Laboratory data

[measured] C (sublimation enthalpy to atoms): cohesive energy = 717 kJ/mol
[measured] Li (sublimation enthalpy at 298 K, 298 K): cohesive energy = 160.7 kJ/mol
[measured] Sc (enthalpy of atomisation at 298 K, from standard state, 298 K): cohesive energy = 377.8 kJ/mol
[measured] InAs (zinc blende): cohesive energy = 549 kJ/mol
[measured] Tc (standard atomisation enthalpy at 298 K, 298 K): cohesive energy = 677 kJ/mol
[measured] Sb (enthalpy of atomization at 298 K, 298 K): cohesive energy = 262.3 kJ/mol
[measured] Ar (fcc, latent heat of sublimation, 0 K): cohesive energy = 7.74 kJ/mol
[measured] (NH4)2Cr2O7 (standard enthalpy of atomisation at 298 K, 298 K): cohesive energy = 7030.7 kJ/mol
[measured] Kr (solid): cohesive energy = 11.7 kJ/mol
[measured] B (enthalpy of atomization): cohesive energy = 590 kJ/mol
[measured] Pu (atomization enthalpy at 298 K, not 0 K, 298 K): cohesive energy = 345 kJ/mol
[measured] Ge (atomization enthalpy at 298 K, 298 K): cohesive energy = 376.6 kJ/mol